Measured properties

Experiments find that Ba2P2O7 has a melting point of 1430 °C.
Experiment gives Na2MgCl4 (incongruent) a melting point of 485 °C.